Reported measurements

composition, source, density [g/cm³]
"AgTlPbAs2S5 (hatchite, triclinic, calculated from X-ray cell)", measured, 5.8
CoCl2(H2O)6 (C2/m), measured, 1.924
CoSi, measured, 6.6
Ti3SiC2 (theoretical (fully dense)), measured, 4.51
"Ce2Pb3Sn3S12 (orthorhombic, calculated from lattice parameters)", measured, 5.873
"Pb3Sn4FeSb2S14 (cylindrite, calculated from X-ray cell)", measured, 5.443
TeCl4, measured, 3.01
"MnWO4 (huebnerite, specific gravity of mineral, 298 K)", measured, 7.12
CaCl2 (hydrophilite), measured, 2.2
"CuSeO4(H2O)5 (P-1, triclinic)", measured, 2.559
"BaAl2(CO3)2(OH)4(H2O)3 (hydrodresserite, measured specific gravity)", measured, 2.8
"ScSi (Cmcm, CrB type)", measured, 3.36